Laboratory data

composition, source, unit cell
"Ba3(B3O6)2 (R3c, β)", experimental, a = 12.547 Å
"PrGa2 (P6/mmm, AlB2 type)", experimental, "a = 4.272 Å, c = 4.298 Å"